Laboratory data

| composition | superconducting temperature [K], measured |
|---|---|
| Bi2Ca2Sr2Cu3O10 (Ccc2, maximum value) | 110 |
| YBa2Cu3O7 (film, onset, sputtered film on annealed MgO) | 84 |
| LiTi2O3.95 (Fd-3m, spinel) | 11 |
| Th (cubic) | 1.4 |